Values from experiment

composition & method & unit cell \\
\hline
UN2 (Fm-3m, C1) & experiment & a = 5.299 Å \\